Measured properties

formula & method & transition pressure [GPa] \\
\hline
RbBr (323 K) & experiment & 0.482 \\
GaN (ZnS type, to NaCl or NiAs type (coordination 4 to 6)) & experiment & 48 \\
YbS (Fm-3m, NaCl type, isostructural transition with valence change II to III) & experiment & 10 \\
CdSe (Cmcm, to distorted Cmcm (tentative), on pressure increase, 298 K) & experiment & 36 \\
CdSe (P63mc, wurtzite, to NaCl structure) & experiment & 2.5 \\
NaCl (Fm-3m, rocksalt, to CsCl structure) & experiment & 26 \\
NpSb (Fm-3m, NaCl type, to tP2-MnHg type, 298 K) & experiment & 12 \\
HfO2 (monoclinic, to orthorhombic ortho I, approximate, 298 K) & experiment & 5 \\